Measured properties

Experiment gives CdI2 (298 K) a formation enthalpy of -48 kcal/mol.
Experiment gives Nb5Si3 (298 K) a formation enthalpy of -108 kcal/mol.
Experiment gives FeMoO4 a formation enthalpy of -257 kcal/mol.
Experiments find that PtS2 (P-3m1, 298 K) has a formation enthalpy of -26 kcal/mol.
Experiments find that CoSb (P63/mmc, NiAs type, 298 K) has a formation enthalpy of -10 kcal/mol.
Experiments find that (CaO)3(Al2O3)(CaCO3)(H2O)10.68 has a formation enthalpy of -1960 kcal/mol.
Experiments find that WO3 has a formation enthalpy of -195 kcal/mol.
Experiments find that Ni2SiO4 (Fd-3m, spinel, 298 K) has a formation enthalpy of -328 kcal/mol.
Experiment gives Al2O3 (291 K) a formation enthalpy of -380 kcal/mol.
Experiments find that FeF3 (298 K) has a formation enthalpy of -235 kcal/mol.
Experiment gives Fe3P (298 K) a formation enthalpy of -39 kcal/mol.
Experiment gives In2O3 (298 K) a formation enthalpy of -222 kcal/mol.